Measured properties

- Tl (initial density of shock-test samples): density (lab-measured) 11.84 g/cm³
- Sc11B305 (theoretical density): density (lab-measured) 2.51 g/cm³
- FeS2 (pyrite, specific gravity): density (lab-measured) 5 g/cm³
- UNi5: density (lab-measured) 11.3 g/cm³
- W: density (lab-measured) 19.34 g/cm³
- SiO2 (amorphous, quartz glass): density (lab-measured) 2.2 g/cm³
- Na(AlSi2)O6(H2O) (Ia-3d, analcime): density (lab-measured) 2.3 g/cm³
- BaCl2 (Pnma, orthorhombic C23): density (lab-measured) 3.888 g/cm³
- Y3Al5O12 (Nd-doped, 1.4e20 cm-3, 300 K): density (lab-measured) 4.56 g/cm³
- FeCO3 (R-3c, siderite): density (lab-measured) 4 g/cm³
- Sr(MnO4)2(H2O)3 (cubic): density (lab-measured) 2.75 g/cm³
- H2O (R-3, ice II, quenched, metastable at 1 atm, 98 K): density (lab-measured) 1.17 g/cm³
- NdP5O14 (P21/c): density (lab-measured) 3.408 g/cm³
- Ca(AsO3OH)(H2O) (haidingerite, given as specific gravity): density (lab-measured) 2.95 g/cm³
- Ca2Al(AlSi3O10)(OH)2 (prehnite, specific gravity of natural mineral): density (lab-measured) 2.9 g/cm³
- ZnS (F-43m, sphalerite, X-ray density): density (lab-measured) 4.097 g/cm³
- Ta2O5: density (lab-measured) 8.02 g/cm³
- CuCrSnSe4 (Fd-3m, spinel): density (lab-measured) 5.962 g/cm³
- Cu3SbS4 (I-42m, famatinite, 300 K): density (lab-measured) 4.635 g/cm³
- Mn3(BO3)2 (jimboite, calculated from cell): density (lab-measured) 4.09 g/cm³
- Ti (Im-3m, β, bcc (A2), 1173 K): density (lab-measured) 4.319 g/cm³
- WCl6 (hexagonal, given as specific gravity): density (lab-measured) 3.52 g/cm³
- Zn0.6Cu0.4Cr0.5Gd0.06Fe1.44O4 (Fd-3m, powder, cubic spinel, X-ray density): density (lab-measured) 5.49 g/cm³
- SiO2 (α-quartz, synthetic crystal): density (lab-measured) 2.65 g/cm³
- CoSO4(H2O)4 (P21/c, aplowite): density (lab-measured) 2.33 g/cm³
- PbCrO4 (crocoite, natural, Dundas): density (lab-measured) 6.06 g/cm³
- MgSO4(H2O)7 (epsomite, calculated from unit cell): density (lab-measured) 1.678 g/cm³
- NH4Al3(SO4)2(OH)6 (R-3m, ammonioalunite): density (lab-measured) 2.58 g/cm³
- MgO (300 K): density (lab-measured) 3.587 g/cm³
- MnS (Fm-3m, alabandite, given as specific gravity, natural mineral): density (lab-measured) 4.05 g/cm³
- PtAs2 (sperrylite, specific gravity of mineral): density (lab-measured) 10.58 g/cm³
- HfC (NaCl type): density (lab-measured) 12.67 g/cm³